compound & method & zone-centre LO phonon [cm⁻¹] \\
\hline
CdS (1.6 K) & experiment & 304 \\
AlAs (cubic, 298 K) & experiment & 404 \\
ZnO (A1) & experiment & 573 \\
GaN (wurtzite, E1, strain-free bulk) & experiment & 740 \\
In0.3Ga0.7As (film, InAs-like mode, carbon-doped p-type, relaxed layer on GaAs, 298 K) & experiment & 232 \\
ZnTe (F-43m, zincblende, 300 K) & experiment & 205 \\
SiC (infrared Lorentz oscillator parameter) & experiment & 960 \\
GaSb & experiment & 243 \\
CdTe (In-doped) & experiment & 169 \\
Al0.54Ga0.46As (AlAs-like mode) & experiment & 390 \\
HgTe (F-43m, zincblende, 77 K) & experiment & 137 \\
ZnO (P63mc, wurtzite) & experiment & 591 \\
ZnSe (F-43m, zincblende) & experiment & 251 \\
GaAs (F-43m, zincblende, 298 K) & experiment & 291 \\
Ge (Fd-3m, diamond, degenerate with TO) & experiment & 300 \\